## Fe0.512Ni0.488 (273 K)
Measured results
resistivity: 28.4 μΩ cm

## YBa2Cu2.85Fe0.15O7 (ceramic, sintered bar, approximate value, oxygen content about 7, 298 K)
Measured results
resistivity: 800 μΩ cm

## Fe (conductivity, 99.98% pure, 293 K)
Measured results
resistivity: 10 μΩ cm

## CuAl (C2/m)
Measured results
resistivity: 11.4 μΩ cm

## YB6 (298 K)
Measured results
resistivity: 38.7 μΩ cm

## Y (P63/mmc, hcp)
Measured results
resistivity: 53 μΩ cm

## Eu (300 K)
Measured results
resistivity: 90.1 μΩ cm

## Ta4AlC3 (α, 273 K)
Measured results
resistivity: 35.4 μΩ cm

## Rh (fcc, about 99.9% purity, 1400 K)
Measured results
resistivity: 31.1 μΩ cm

## Cu0.989Mn0.011 (273 K)
Measured results
resistivity: 4.83 μΩ cm

## K (heading says room temperature, text says near 0 C)
Measured results
resistivity: 6.62 μΩ cm

## Gd (P63/mmc, hcp, 298 K)
Measured results
resistivity: 130 μΩ cm

## K (conductivity, 273 K)
Measured results
resistivity: 6.99 μΩ cm

## Nb (polycrystal, 99.9% pure wire, vacuum annealed at 1000 C, 273 K)
Measured results
resistivity: 14.3 μΩ cm

## Co67Ni3Fe4Mo2B12Si12 (amorphous)
Measured results
resistivity: 135 μΩ cm

## Ni (fcc)
Measured results
resistivity: 6.05 μΩ cm

## Au (wire, 293 K)
Measured results
resistivity: 2.4 μΩ cm

## CoAl
Measured results
resistivity: 16.6 μΩ cm

## Ni60Zr40 (amorphous)
Measured results
resistivity: 175 μΩ cm

## MoB (α, 298 K)
Measured results
resistivity: 45 μΩ cm

## HfAl3 (293 K)
Measured results
resistivity: 16.8 μΩ cm

## Zr (compact ductile metal, 1473 K)
Measured results
resistivity: 126 μΩ cm

## Rb (Im-3m, bcc, 308 K)
Measured results
resistivity: 13.4 μΩ cm

## NbB (film, deposited film, may depend on deposition, 293 K)
Measured results
resistivity: 64 μΩ cm